lithium orthothiostannate (Li4SnS4)
Band gap: 3.54 eV

Li2ZnSnS4
Band gap: 2.87 eV